calcium gallium sulfide (CaGa₂S₄)
Bandgap: 4.2 eV

Ca₂Ge₇O₁₆
Bandgap: 5.5 eV